By experiment, one obtains for NH4HSO4 a melting point of 428 K.
By experiment, one obtains for HgS (black) a melting point of 1098 K.
Measurements on P4Se4 yield a melting point of 603 K.
By experiment, one obtains for AgInSe2 a melting point of 1046 K.